- Gd2Si2O7 (Pna21, directly measured density): density (measured) 5.33 g/cm³
- GaN (zincblende, wurtzite, 300 K): density (measured) 6.1 g/cm³
- Cs2Hg6S7 (tetragonal): density (measured) 6.94 g/cm³
- Sn (white, 77 K): density (measured) 7.367 g/cm³
- HgSe (tiemannite): density (measured) 8.266 g/cm³
- FeO (Fm-3m, cubic): density (measured) 5.87 g/cm³
- MgO (cubic): density (measured) 3.6 g/cm³
- AlN (P63mc, ceramic, wurtzite, hot-pressed at 1950 C, 100% dense): density (measured) 3.26 g/cm³
- MgHAsO4(H2O)7 (monoclinic, 288 K): density (measured) 1.943 g/cm³
- Ag0.93Cu1.07S (I, cubic, 469 K): density (measured) 6.283 g/cm³
- PbS (Fm-3m, rock-salt (galena), approximate): density (measured) 7.6 g/cm³
- Mn5Si3 (hexagonal): density (measured) 6.02 g/cm³